HgS (red, hexagonal, 298 K) by measurement -> density 8.17 g/cm³